Reported measurements

- GaAs (for Si): defect level above the valence band (lab-measured) 0.03 eV
- Si (substitutional, deep level, for Co): defect level above the valence band (lab-measured) 0.41 eV
- GaP (acceptor, for Mg): defect level above the valence band (lab-measured) 0.06 eV
- Ge (deep acceptor level, for Cu): defect level above the valence band (lab-measured) 0.3 eV
- Si (acceptor, substitutional, ionization energy, for B): defect level above the valence band (lab-measured) 0.045 eV
- Ge (Fd-3m, diamond, acceptor, for Al): defect level above the valence band (lab-measured) 0.0102 eV
- SiC (F-43m, 3C, acceptor, C site, for B): defect level above the valence band (lab-measured) 0.73 eV
- Ge (single acceptor level of isolated vacancy, for vacancy): defect level above the valence band (lab-measured) 0.2 eV
- Si (diamond, donor, C_i(0/+), for interstitial C): defect level above the valence band (lab-measured) 0.29 eV
- Ge (acceptor, substitutional, dilute limit, for Al): defect level above the valence band (lab-measured) 0.0102 eV
- Si (acceptor, second ionization level (E2), for Zn): defect level above the valence band (lab-measured) 0.55 eV
- AlN (deep acceptor, for Mn): defect level above the valence band (lab-measured) 2.6 eV
- Ge (deep acceptor, isolated Mn at low doping, approximate, for Mn): defect level above the valence band (lab-measured) 0.16 eV
- Ge (acceptor, one of two deep levels, for Cu): defect level above the valence band (lab-measured) 0.33 eV
- GaAs (acceptor, Cr d3/d4 level, thermal (zero-phonon) energy from model analysis of absorption edge, for Cr): defect level above the valence band (lab-measured) 0.74 eV
- Si (for FeB pair): defect level above the valence band (lab-measured) 0.1 eV
- SiC (P63mc, 6H, acceptor, one of several levels listed, for Al): defect level above the valence band (lab-measured) 0.239 eV
- Ge (substitutional, single acceptor (0/-), apparent activation energy, for Co): defect level above the valence band (lab-measured) 0.254 eV
- GaAs (acceptor, for Cd): defect level above the valence band (lab-measured) 0.03 eV
- GaAs (optical ionisation energy, heavily Te-doped, annealed under As vapour, for As vacancy related defect): defect level above the valence band (lab-measured) 0.62 eV
- Si (for Ag): defect level above the valence band (lab-measured) 0.36 eV
- Ge (acceptor, third of three levels, for Cu): defect level above the valence band (lab-measured) 0.53 eV
- Si (Fd-3m, diamond, shallow acceptor, for Al): defect level above the valence band (lab-measured) 0.072 eV
- GaAs (second acceptor level, substitutional on Ga site, for Cu): defect level above the valence band (lab-measured) 0.46 eV